{"formula": "GdFe10Mo2 (I4/mmm, ThMn12 type)", "source": "measured", "unit cell": "a = 8.581 Å, c = 4.806 Å"}
{"formula": "CoGeF6(H2O)6 (R-3m, pseudohexagonal cell)", "source": "measured", "unit cell": "a = 19.55 Å, c = 9.48 Å"}
{"formula": "Ba2GaInO5 (brownmillerite)", "source": "measured", "unit cell": "a = 6.112 Å, b = 15.565 Å, c = 5.922 Å"}
{"formula": "La2GeS5 (monoclinic)", "source": "measured", "unit cell": "a = 7.887 Å"}
{"formula": "CuGa0.5In0.5Se2 (film, chalcopyrite, sphalerite subcell, spray-pyrolysed)", "source": "measured", "unit cell": "a = 5.73 Å"}
{"formula": "InSmS3 (orthorhombic)", "source": "measured", "unit cell": "a = 11.76 Å, b = 20.95 Å, c = 3.89 Å"}
{"formula": "W2N (β, L'1)", "source": "measured", "unit cell": "a = 4.13 Å"}
{"formula": "BaSc2(SeO3)4 (triclinic cell)", "source": "measured", "unit cell": "a = 5.37 Å, b = 7.1 Å, c = 7.917 Å"}
{"formula": "Ti0.86V0.14 (ω, metastable, formed by high-pressure soaking; overall alloy composition)", "source": "measured", "unit cell": "a = 4.586 Å, c = 2.81 Å"}
{"formula": "Tb (α, hP2, 298 K)", "source": "measured", "unit cell": "a = 3.606 Å, c = 5.697 Å"}
{"formula": "PtTi (B19)", "source": "measured", "unit cell": "a = 4.592 Å, b = 2.761 Å, c = 4.838 Å"}
{"formula": "PtSn (P63/mmc, NiAs type)", "source": "measured", "unit cell": "a = 4.11 Å"}
{"formula": "Co(NH3)6CuCl4.76 (Fd-3c)", "source": "measured", "unit cell": "a = 21.81 Å"}
{"formula": "LiFe5O8 (P4332, α, inverse spinel, heated in 1 atm O2 at 850 C, trace α-Fe2O3 present)", "source": "measured", "unit cell": "a = 8.346 Å"}
{"formula": "KYbSiS4 (monoclinic)", "source": "measured", "unit cell": "a = 6.316 Å"}
{"formula": "ErB66 (Fm-3c, YB66 type, metal-rich sample)", "source": "measured", "unit cell": "a = 23.428 Å"}
{"formula": "Cu2CdSnTe4 (tetragonal)", "source": "measured", "unit cell": "a = 6.196 Å"}
{"formula": "NaCrP2O7 (NaFeP2O7 (II) type)", "source": "measured", "unit cell": "a = 7.294 Å, b = 7.838 Å, c = 9.484 Å"}
{"formula": "Np (Im-3m, γ, bcc, above 576 C)", "source": "measured", "unit cell": "a = 3.52 Å"}
{"formula": "ZnInTe2 (tetragonal (β))", "source": "measured", "unit cell": "a = 12.18 Å, c = 6.09 Å"}
{"formula": "K2BaNi(NO2)6", "source": "measured", "unit cell": "a = 10.69 Å"}
{"formula": "Si (Fd-3m, diamond, about 1e18 cm-3 interstitial oxygen)", "source": "measured", "unit cell": "a = 5.431 Å"}
{"formula": "FeSe0.5Te0.5", "source": "measured", "unit cell": "a = 3.791 Å, c = 5.957 Å"}
{"formula": "Pr2O2Se (hexagonal)", "source": "measured", "unit cell": "a = 4.01 Å, c = 7.04 Å"}
{"formula": "Ho2Ni10B5 (Ho2Ni10B5 type)", "source": "measured", "unit cell": "a = 9.001 Å, b = 9.477 Å, c = 17.588 Å"}
{"formula": "Ni56.9P2.3Sn40.9 (P63/mmc, InNi2 type, Ni3Sn2 HT, composition from EDX/WDS, annealed at 700 °C, in multiphase sample)", "source": "measured", "unit cell": "a = 4.048 Å, c = 5.148 Å"}
{"formula": "SrPtAs (P63/mmc, modified Ni2In type)", "source": "measured", "unit cell": "a = 4.246 Å, c = 8.967 Å"}
{"formula": "SmS", "source": "measured", "unit cell": "a = 5.97 Å"}
{"formula": "NH4CN (P42/mcm, tetragonal, 193 K)", "source": "measured", "unit cell": "a = 4.16 Å, c = 7.45 Å"}
{"formula": "Nd1.1Fe4B4 (orthorhombic)", "source": "measured", "unit cell": "a = 7.117 Å, b = 7.117 Å, c = 35.01 Å"}
{"formula": "Cu2(OH)3Cl (II α)", "source": "measured", "unit cell": "b = 6.11 Å"}
{"formula": "Th2Fe17N3", "source": "measured", "unit cell": "a = 8.8 Å, c = 12.7 Å"}